{"formula": "Co (L3, for Co)", "source": "experimental", "core-level binding energy [eV]": 779}
{"formula": "Tl (5p3/2, for Tl)", "source": "experimental", "core-level binding energy [eV]": 76}
{"formula": "SnO2 (powder, rutile, 3d3/2, oxygen-deficient sample, for Sn)", "source": "experimental", "core-level binding energy [eV]": 495}
{"formula": "TiN (film, 1s, C 1s reference 284.6 eV, for N)", "source": "experimental", "core-level binding energy [eV]": 396.7}
{"formula": "Ti3Al (Al 2p or 2p3/2 (not specified), metallic component, oxidised at 923 K, for Al)", "source": "experimental", "core-level binding energy [eV]": 72.3}
{"formula": "CsI (4s, for Cs)", "source": "experimental", "core-level binding energy [eV]": 231.7}
{"formula": "La0.5Ca0.5MnO3 (3p, Mn3+ component, for Mn)", "source": "experimental", "core-level binding energy [eV]": 48.4}
{"formula": "NaI (4d3/2, for I)", "source": "experimental", "core-level binding energy [eV]": 51.9}